composition & method & Curie temperature [K] \\
\hline
Nd0.5Ca0.15Sr0.35MnO3 (Imma, polycrystal, charge ordering below 110 K) & experiment & 218 \\
Ni0.4Mg0.6Fe2O4 (Fd-3m, spinel) & experiment & 786 \\
Ni50Mn17.75Cu6.75Fe0.5Ga25 (approximate; first-order, coincides with martensitic transformation) & experiment & 297 \\
BaFe12O19 (P63/mmc, magnetoplumbite, crystal-oriented sample, magnetization perpendicular to c, in the basal plane) & experiment & 726.3 \\
Cu(NH4)2Br4(H2O)2 (centre of three other samples, broadened peaks) & experiment & 1.71 \\
Gd7Pd3 (P63mc, Th7Fe3 type) & experiment & 323 \\
DyAl2 & experiment & 58 \\
Cu(NH4)2Cl4(H2O)2 & experiment & 0.704 \\
EuB6 (single transition seen in early studies) & experiment & 13 \\
Fe0.5557Ni0.4443 & experiment & 723 \\
Eu3SiO5 & experiment & 9 \\
Dy (α′, on cooling) & experiment & 89.6 \\